Laboratory data

When SbSeBr (light polarised E parallel to c, along c) is measured, the optical gap is 1.88 eV.
Researchers measured Te3Cl2 (powder, diffuse reflectance) and found that its optical gap is 1.3 eV.
When Ca2GdSbO6 (P21/c, powder, monoclinic double perovskite, diffuse reflectance) is measured, the optical gap is 4.7 eV.
When Na0.48Bi0.48Ba0.04TiO3 (ceramic, direct-gap Tauc plot, UV-visible Tauc plot) is measured, the optical gap is 3.08 eV.
Researchers measured Cu2O (polycrystal, photoconduction peak coinciding with absorption edge, photoconduction spectral response, 298 K) and found that its optical gap is 1.96 eV.
Researchers measured ZnS (film, magnetron sputtered at 350 C) and found that its optical gap is 3.79 eV.
When Si (amorphous, film, hydrogenated (a-Si:H), undoped, sputtered at 100 C, 0.2 Pa hydrogen, as-deposited, optical transmission) is measured, the optical gap is 1.96 eV.
When Lu2SiO5 (C2/c, monoclinic C2/c, Ce-doped, unoriented plate, linear extrapolation of absorption edge, optical transmission, 298 K) is measured, the optical gap is 6.26 eV.
When Sb2Se3 (film, orthorhombic, direct allowed, substrate 450 °C, minor Sb and Se, Tauc plot) is measured, the optical gap is 1.21 eV.
When Ga2Se3 (F-43m, sphalerite, 300 K) is measured, the optical gap is 1.9 eV.
Researchers measured Ga2O3 (film, β, direct, annealed sputtered polycrystalline film with homo-buffer layer, Tauc plot) and found that its optical gap is 4.95 eV.
Researchers measured TiO2 (I41/amd, film, anatase, sputtered, annealed in air, 84% packing density, 12% <001> orientation, optical transmittance) and found that its optical gap is 3.29 eV.